Laboratory data

| composition | melting point [°C], experimental |
|---|---|
| GaAs (under 0.9 atm dissociation pressure) | 1240 |